Q: What smallest direct gap has been measured for SnSe?
A: 1.3 eV.

Q: What smallest direct gap has been measured for FeSi2 (Cmce, film, β, film on Si substrate, optical absorption)?
A: 0.87 eV.

Task: give the experimental result for SbSI (E perpendicular to c, absorption edge, in the basal plane).
Answer: smallest direct gap 1.95 eV

Task: give the experimental result for CdGa2Se4 (I-4, direct, optical absorption).
Answer: smallest direct gap 2.41 eV